In the laboratory, TeO2 (P41212, paratellurite, along a) shows a longitudinal speed of sound of 3050 m/s.

In the laboratory, Cr (Im-3m, polycrystal, bcc) shows a longitudinal speed of sound of 6622 m/s.